Reported measurements

By experiment, one obtains for Rb2PbCl6 (Fm-3m, K2PtCl6 type) a unit cell of a = 10.2 Å. Measurements on ZnSe (F-43m, zincblende, 300 K) yield a unit cell of a = 5.671 Å. By experiment, one obtains for Pb5(VO4)2(CrO4)2(H2O) (cassedanneite) a unit cell of a = 7.693 Å, b = 5.763 Å, c = 9.795 Å. Measurements on Ca2Sm3F(SiO4)3 (P63/m, apatite) yield a unit cell of a = 9.47 Å, c = 6.952 Å. By experiment, one obtains for Al4Ni (decagonal quasicrystal, rounded period along tenfold axis, along c) a unit cell of c = 4 Å. Measurements on MgSO4(H2O)7 (epsomite) yield a unit cell of a = 11.96 Å, b = 12.05 Å, c = 6.879 Å. Measurements on HoBa2Cu3O6.71 (orthorhombic 123) yield a unit cell of a = 3.822 Å, b = 3.888 Å, c = 11.67 Å. By experiment, one obtains for Ba(Sr0.5U0.5)O3 (perovskite, (NH4)3FeF6 type) a unit cell of a = 8.84 Å. By experiment, one obtains for LuRu2 (P63/mmc, C14) a unit cell of a = 5.204 Å, c = 8.725 Å. Measurements on Pb182Ag45Cu20As117S390 (lengenbachite, Q component subcell of misfit layer structure) yield a unit cell of b = 5.84 Å, c = 5.85 Å. By experiment, one obtains for K2CdNi(NO2)6 (J2_1 or related type) a unit cell of a = 10.3 Å. By experiment, one obtains for PbBi4Te4S3 (trigonal) a unit cell of a = 4.24 Å, c = 23.12 Å. Measurements on Al71Co14.5Ni14.5 (PD1 pseudo-decagonal approximant, nominal composition, 298 K) yield a unit cell of a = 37.3 Å, b = 38.8 Å, c = 4.1 Å. Measurements on Al11Co4 (monoclinic Al11Co4) yield a unit cell of a = 24.661 Å, b = 4.056 Å, c = 7.569 Å. Measurements on Cr2Al (I4/mmm, MoSi2 type) yield a unit cell of a = 3.001 Å, c = 8.637 Å. By experiment, one obtains for Cs3Rh(NO2)6 (cubic) a unit cell of a = 11.3 Å.